Pd2MnSn (L21, spontaneous magnetisation at 4.2 or 5 K) by measurement -> saturation moment per atom 1.06 μB